Experimental results

Measurements on ZnS (film, evaporated, 298 K) yield a static permittivity of 8.2.